Reported measurements

As measured, HgTe (F-43m, sphalerite) is found to have a microindentation hardness of 0.3 GPa.
Mo5Si3 (load 1.0 N, 293 K) was studied experimentally, and its microindentation hardness equals 11.7 GPa.
AlN (film, reported as microhardness of coating) was studied experimentally, and its microindentation hardness equals 25 GPa.
TiC was studied experimentally, and its microindentation hardness equals 32 GPa.